formula & method & band gap [eV] \\
\hline
CsF (film, absorption shoulder assigned to onset of band-to-band transitions, optical absorption) & experiment & 10.0 \\